Experimental results

According to lab measurements, RbMnFe(CN)6 (high-temperature phase, 2p3/2, for Fe) has a core-level binding energy of 710.1 eV.
In the laboratory, Lu(OH)3 (film, Lu 4f doublet, higher-energy component, thin surface hydroxide layer on Lu2O3, for Lu) shows a core-level binding energy of 10.4 eV.